SrZrO3 (perovskite, along a, 1123 to 1443 K) | measured | linear thermal expansion coefficient 14.9 10⁻⁶/K
Mn (α, cubic) | measured | linear thermal expansion coefficient 22 10⁻⁶/K
Pb (linear term at 0 C of quadratic fit to measured length, 273 K) | measured | linear thermal expansion coefficient 27.26 10⁻⁶/K
Pu (β, 400 K) | measured | linear thermal expansion coefficient 36 10⁻⁶/K
Cr (293 K) | measured | linear thermal expansion coefficient 4.9 10⁻⁶/K
LiZr2P3O12 (along a) | measured | linear thermal expansion coefficient -3.8 10⁻⁶/K
CdSe (hexagonal, along c) | measured | linear thermal expansion coefficient 2.9 10⁻⁶/K
LiAlSiO4 (ceramic, eucryptite, mean, up to 700 C) | measured | linear thermal expansion coefficient -6 10⁻⁶/K
Gd (polycrystal, 1200 K) | measured | linear thermal expansion coefficient 16.8 10⁻⁶/K
MgO (rock salt, 273 to 1273 K) | measured | linear thermal expansion coefficient 13.5 10⁻⁶/K
NaCl | measured | linear thermal expansion coefficient 39.2 10⁻⁶/K
Y3Sc2Ga3O12 (Ia-3d, garnet, Nd,Cr-doped laser crystal) | measured | linear thermal expansion coefficient 8.1 10⁻⁶/K